Values from experiment

Experiment gives Mg0.36Zn0.64O (film, C exciton, independent of Mg content, 298 K) an exciton binding energy of 50.5 meV.

Experiments find that TlCl (Pm-3m, CsCl structure, direct X6+ x X6- exciton, 1s, transverse-valley state (peak 1A), 4.2 K) has an exciton binding energy of 15.2 meV.

Experiments find that GaN (approximate) has an exciton binding energy of 23 meV.

Experiment gives CdSe (P63mc, wurtzite) an exciton binding energy of 16 meV.

Experiment gives SiC (P63mc, 4H) an exciton binding energy of 20 meV.

Experiments find that Cu2O (Pn-3m, dipole-forbidden exciton at direct gap) has an exciton binding energy of 97 meV.

Experiments find that CuInS2 (n-type, Cu/In = 0.89, 4.2 K) has an exciton binding energy of 16 meV.

Experiments find that ZnO (low temperature, from 1s-2s exciton splitting) has an exciton binding energy of 59 meV.

Experiments find that KI has an exciton binding energy of 480 meV.

Experiments find that CdS (approximate, nanowire and bulk) has an exciton binding energy of 28 meV.

Experiments find that Ge (approximate) has an exciton binding energy of 4 meV.

Experiments find that TlBr (Pm-3m, CsCl type, indirect X6+ x R6- exciton, from 1s-2s separation, 4.2 K) has an exciton binding energy of 19 meV.

Experiment gives CdS (P63mc, wurtzite) an exciton binding energy of 27 meV.

Experiment gives KI an exciton binding energy of 450 meV.

Experiments find that ZnAl2Se4 (A exciton, E||c, from n=1 and n=2 lines, 10 K) has an exciton binding energy of 101 meV.

Experiments find that Ge (exciton at the direct gap) has an exciton binding energy of 1.6 meV.